Experimental results

composition	refractive index (experimental)
Be3Al2Si6O18 (beryl, single value for birefringent gem)	1.58
CaAl2Si2O8 (P6/mmm, at 589 nm, dmisteinbergite, in the basal plane)	1.575